Values from experiment

Experiment gives Nb3Ge (Pm-3n, film, A15, before ion irradiation) a superconducting temperature of 20.7 K.
Experiments find that CuRh2S4 (Fd-3m, polycrystal, spinel) has a superconducting temperature of 4.46 K.
Experiments find that Sb2Tl7 has a superconducting temperature of 5.5 K.
Experiment gives Nb3Tl (Pm-3n, A15) a superconducting temperature of 9 K.